Measured properties

Q: What melting point has been measured for Xe (solid, triple point, 81.6 kPa)?
A: -112 °C.

Q: What melting point has been measured for PbB4O7?
A: 774 °C.

Task: give the experimental result for Cu2O (cuprite).
Answer: melting point 1240 °C

Task: give the experimental result for MoSi2 (C11b).
Answer: melting point 2030 °C

Q: What melting point has been measured for Ba(OH)2(H2O)8?
A: 78 °C.

Q: What melting point has been measured for NbF5?
A: 77 °C.

Task: give the experimental result for Ca3SiO5 (incongruent, to CaO and liquid).
Answer: melting point 2150 °C

Q: What melting point has been measured for P (white phosphorus)?
A: 44 °C.

Q: What melting point has been measured for SbSn (incongruent, peritectic decomposition)?
A: 425 °C.

Task: give the experimental result for SmBa2Cu3O7 (incongruent (peritectic)).
Answer: melting point 1060 °C

Q: What melting point has been measured for BaAl4 (I4/mmm, BaAl4 type)?
A: 1100 °C.

Q: What melting point has been measured for Y3Fe5O12?
A: 1560 °C.

Task: give the experimental result for KI (Tl-activated).
Answer: melting point 686 °C

Q: What melting point has been measured for CuBr?
A: 489 °C.

Task: give the experimental result for Ag (IPTS 1948 scale, 1 atm).
Answer: melting point 961 °C

Q: What melting point has been measured for LaCl3 (in quartz crucible)?
A: 859 °C.

Task: give the experimental result for MoO3 (orthorhombic MoO3 type).
Answer: melting point 795 °C

Task: give the experimental result for SnCl4.
Answer: melting point -30 °C

Task: give the experimental result for ZnO (in air).
Answer: melting point 1970 °C

Task: give the experimental result for Mn11Si19.
Answer: melting point 1160 °C

Task: give the experimental result for CdSO4 (dissociates above 700 C).
Answer: melting point 1050 °C

Task: give the experimental result for Rb2TaCl6 (β).
Answer: melting point 756 °C

Task: give the experimental result for Xe (solid).
Answer: melting point -112 °C

Q: What melting point has been measured for MgAl2O4 (spinel)?
A: 2100 °C.